formula & method & zone-centre TO phonon [cm⁻¹] \\
\hline
AlP (cubic) & experiment & 440 \\
CdTe (300 K) & experiment & 141 \\
SiC (3C) & experiment & 796 \\
ZnTe & experiment & 179 \\
InN (P63mc, wurtzite, A1, 300 K) & experiment & 449 \\
SiC (film, β, zincblende) & experiment & 797 \\
ZnO (P63mc, ceramic, wurtzite, E1, Mn-doped (1% and higher), 298 K) & experiment & 410.8 \\
Ge (zone-centre optical mode O(Γ), TO and LO degenerate) & experiment & 301 \\
SiC (F-43m, film, 3C, epilayer on Si(100)) & experiment & 796 \\
Al0.2Ga0.8N (film, A1, strained on GaN, along c) & experiment & 545.3 \\
CsCl & experiment & 99.3 \\
CdS (P63mc, wurtzite, A1, along c, 25 K) & experiment & 234 \\